Measured properties

Experiment gives BaSe (cubic, direct, 70 K) a band gap of 3.6 eV.
Experiments find that GaP (bulk, listed as optical band gap) has a band gap of 2.3 eV.
Experiment gives BiOI a band gap of 1.7 eV.
Experiment gives SiC (3C, 300 K) a band gap of 2.4 eV.
Experiments find that ZnO (P63mc, wurtzite, direct, 4.2 K) has a band gap of 3.4 eV.
Experiments find that CdGeAs2 (298 K) has a band gap of 0.5 eV.
Experiment gives Bi2S3 (orthorhombic, direct) a band gap of 1.4 eV.
Experiment gives SiC (P63mc, 6H, indirect, 2 K) a band gap of 3.1 eV.
Experiments find that InP (F-43m, zincblende, direct) has a band gap of 1.3 eV.
Experiment gives InN (F-43m, film, zincblende, zero-density gap, corrected for band filling and renormalization, spectroscopic ellipsometry, 298 K) a band gap of 0.6 eV.
Experiment gives Cu2ZnGeS4 (I-4, kesterite, direct) a band gap of 1.9 eV.
Experiment gives CsI (Na- or Tl-doped scintillator) a band gap of 6.4 eV.
Experiments find that B12As2 has a band gap of 3.5 eV.
Experiment gives Ga0.5In0.5P (direct, lattice matched to GaAs) a band gap of 1.9 eV.
Experiments find that AgI (298 K) has a band gap of 2.8 eV.
Experiment gives ZnO (hexagonal, direct, at low temperature) a band gap of 3.4 eV.